Measured properties

[measured] Mn3Ge2S7(NH3)4 (orthorhombic): unit cell = a = 9.107 Å, b = 13.923 Å, c = 12.75 Å
[measured] Ce0.5Y0.5PdAl (P-62m, ZrNiAl type, phase 2 of two coexisting isostructural phases, nominal composition, high-temperature setup, 298 K): unit cell = a = 7.196 Å, c = 4.154 Å
[measured] Ti0.819Mn0.181 (Im-3m, A2): unit cell = a = 3.19 Å
[measured] V6O11 (triclinic Magnéli phase, triclinic, non-primitive I-centred cell, c along vanadium chains, 298 K): unit cell = a = 5.449 Å, b = 7.01 Å, c = 31.437 Å
[measured] BaFe18O27 (W-type): unit cell = c = 32.845 Å
[measured] CsCrCl3 (α, hexagonal perovskite, 295 K): unit cell = a = 7.257 Å, c = 6.238 Å
[measured] Ca5(PO4)3(OH) (hydroxylapatite, synthetic): unit cell = c = 6.881 Å
[measured] CoAsS (cubic, F1 type): unit cell = a = 5.56 Å
[measured] SrFe0.34Ti0.66O3 (powder, cubic perovskite, annealed in air, 298 K): unit cell = a = 3.901 Å
[measured] HoPO4 (I41/amd, zircon): unit cell = a = 6.891 Å, c = 6.031 Å
[measured] TiNi3 (P63/mmc, DO24): unit cell = a = 5.11 Å, c = 8.33 Å
[measured] SnAs (Fm-3m, NaCl type): unit cell = a = 5.727 Å
[measured] Na8(NO3)2(H2O)4Al6Si6O24 (cancrinite type): unit cell = a = 12.68 Å, c = 5.18 Å
[measured] KEuSiS4 (monoclinic, 170 K): unit cell = a = 6.426 Å, b = 6.582 Å, c = 8.566 Å
[measured] K0.5Na0.5Ta0.05Nb0.95O3 (ceramic, perovskite, doped with 0.6 mol% Fe): unit cell = a = 3.997 Å, b = 3.956 Å, c = 4.01 Å
[measured] Cd3As2 (Fm-3m, β, fluorite, high-temperature phase, above 600 C): unit cell = a = 6.403 Å